Experiment gives As2Se3 (298 K) a heat capacity of 29.012 cal/(mol K). Experiment gives Gd(NO3)3(H2O)6 (298 K) a heat capacity of 106.2 cal/(mol K). Experiments find that MnTe2 (298 K) has a heat capacity of 18.618 cal/(mol K). Experiment gives Er (hcp, 298 K) a heat capacity of 6.71 cal/(mol K).